Experimental results

Task: give the experimental result for TiO2 (I41/amd, powder, anatase, undoped, UV-vis diffuse reflectance).
Answer: optical gap 3.2 eV